Measured properties

ThOSe (P4/nmm, PbFCl type) by measurement -> unit cell a = 4.04 Å, c = 7.02 Å